Reported measurements

## Fe (Im-3m, α, bcc, for Fe)
Experimental results
diffusion prefactor D0: 118 cm²/s

## Zr (P63/mmc, α (hcp), for Zr)
Experimental results
diffusion prefactor D0: 0.3 cm²/s

## Ge (interstitial, for Cu, 773 K)
Experimental results
diffusion prefactor D0: 0.004 cm²/s

## AgBr (polycrystal, brominated, with excess Br, pressed tablets, for Br, 523 to 623 K)
Experimental results
diffusion prefactor D0: 1e-05 cm²/s

## Li3NiMnCoO6 (hexagonal layered, tracer diffusion, single joint fit to LixCoO2 and LixNi1/3Mn1/3Co1/3O2, x = 0.65-1, for Li)
Experimental results
diffusion prefactor D0: 3.1e-05 cm²/s

## SiO2 (amorphous, vitreous silica, neon-22, for Ne, 713 to 1258 K)
Experimental results
diffusion prefactor D0: 0.000208 cm²/s

## CsCl (β, for Cs, 553 to 733 K)
Experimental results
diffusion prefactor D0: 24 cm²/s

## Si (substitutional diffusion, intrinsic, for Si)
Experimental results
diffusion prefactor D0: 560 cm²/s

## GaAs (Zn concentration 1e19 cm-3, for Zn, 873 to 1273 K)
Experimental results
diffusion prefactor D0: 2.7e-06 cm²/s

## SiO2 (amorphous, water vapour as diffusant, for H2O)
Experimental results
diffusion prefactor D0: 1e-06 cm²/s

## Pb0.802In0.198 (for Pb)
Experimental results
diffusion prefactor D0: 0.0064 cm²/s

## CsBr (Pm-3m, CsCl structure, for Br, 688 to 803 K)
Experimental results
diffusion prefactor D0: 3.9 cm²/s

## Ni0.908W0.092 (for W, 1373 to 1568 K)
Experimental results
diffusion prefactor D0: 1.4 cm²/s

## BaF2 (Fm-3m, fluorite, intrinsic, for Sr)
Experimental results
diffusion prefactor D0: 4500 cm²/s

## Cr0.05Fe0.95 (interdiffusion, for Cr-Fe, 1049 to 1124 K)
Experimental results
diffusion prefactor D0: 824 cm²/s

## InSb (for Sb)
Experimental results
diffusion prefactor D0: 3.1e+13 cm²/s